formula, source, refractive index
"Ca3Fe2(SiO4)3 (Ia-3d, at 589 nm, andradite garnet, natural demantoid gem)", lab-measured, 1.88
"YbF3 (film, at 10000 nm, electron-beam evaporated)", lab-measured, 1.48
"Mg3Si2O5(OH)4 (Cm, at 589 nm, antigorite, least principal value)", lab-measured, 1.557
"Al2BeO4 (Pnma, at 589 nm, chrysoberyl, least principal value)", lab-measured, 1.745